Values from experiment

Researchers measured Na0.395K0.1Bi0.505Ti0.995Fe0.005O3 (ceramic, poled, 298 K) and found that its piezoelectric coefficient d33 is 150 pC/N.